Task: give the experimental result for NbC (Fm-3m, NaCl type).
Answer: microindentation hardness 23.5 GPa

Q: What microindentation hardness has been measured for BAs?
A: 19 GPa.

Q: What microindentation hardness has been measured for CrB2 (1 N load, 298 K)?
A: 10.9 GPa.

Q: What microindentation hardness has been measured for Al4SiO8 (Pbam, mullite, approximate, no anisotropy between (010) and (001), 298 K)?
A: 16 GPa.

Task: give the experimental result for HfC.
Answer: microindentation hardness 26 GPa

Task: give the experimental result for TiO2 (ceramic, hot-pressed, load 0.49 N).
Answer: microindentation hardness 10.75 GPa

Task: give the experimental result for MoSi2.
Answer: microindentation hardness 12 GPa

Task: give the experimental result for C (Fd-3m, (111) face, diamond).
Answer: microindentation hardness 100 GPa

Task: give the experimental result for Be12Nb (polycrystal, tetragonal, 296 K).
Answer: microindentation hardness 13.7 GPa

Q: What microindentation hardness has been measured for CoB2 (load 0.5 N, 298 K)?
A: 25.3 GPa.

Q: What microindentation hardness has been measured for NbSi2?
A: 10.5 GPa.

Task: give the experimental result for Al6Si2O13 (film, mullite, nanocrystalline sol-gel coating on SiC platelets, about 20 nm crystals).
Answer: microindentation hardness 15 GPa

Q: What microindentation hardness has been measured for Cu2HgSnSe4 (I-42m, stannite, 300 K)?
A: 1.4 GPa.

Task: give the experimental result for Ta3B4 (orthorhombic).
Answer: microindentation hardness 33.5 GPa

Q: What microindentation hardness has been measured for MoSi2 (tetragonal)?
A: 12.9 GPa.

Q: What microindentation hardness has been measured for VC?
A: 29 GPa.

Task: give the experimental result for VO2 (load 0.29 N, 278 K).
Answer: microindentation hardness 8.56 GPa

Q: What microindentation hardness has been measured for ZrO2?
A: 11 GPa.

Q: What microindentation hardness has been measured for TiB2 (ceramic, hot-pressed, 98% dense, load 9.8 N, 873 K)?
A: 11.5 GPa.

Task: give the experimental result for TaB2 (film, 100 g load, boride layer grown on metal at 1300 C for 5 h).
Answer: microindentation hardness 25 GPa

Q: What microindentation hardness has been measured for SiC (ceramic, 298 K)?
A: 25.5 GPa.

Task: give the experimental result for Si3N4 ((0001) face, β, basal plane, 1 g load).
Answer: microindentation hardness 22 GPa

Q: What microindentation hardness has been measured for Si (Berkovich indenter, 2 N load)?
A: 11.45 GPa.

Task: give the experimental result for BaSi2 (0.5 N load).
Answer: microindentation hardness 9.11 GPa

Task: give the experimental result for ZrC (polycrystal, Berkovich indenter, 2 N load).
Answer: microindentation hardness 25.15 GPa

Q: What microindentation hardness has been measured for TaN (cubic, 298 K)?
A: 32 GPa.

Task: give the experimental result for UB2 (298 K).
Answer: microindentation hardness 14.8 GPa

Task: give the experimental result for TiRh3.
Answer: microindentation hardness 5.5 GPa

Task: give the experimental result for OsSi (load 1 N).
Answer: microindentation hardness 14.2 GPa

Q: What microindentation hardness has been measured for TiN?
A: 21 GPa.

Q: What microindentation hardness has been measured for Fe78.2P17Si4.8 (amorphous, metallic glass, before 300 C annealing)?
A: 6.8 GPa.

Task: give the experimental result for CdGeP2 (I-42d, chalcopyrite).
Answer: microindentation hardness 6.7 GPa